BiCu is metallic, so its band gap is 0 eV.

SBT (SrBi₂Ta₂O₉) exhibits a band gap of about 4.0 eV.

Bi₂InNbO₇ exhibits a band gap of approximately 2.7 eV.

Take the band gap of BiCuTeO to be 0.4 eV.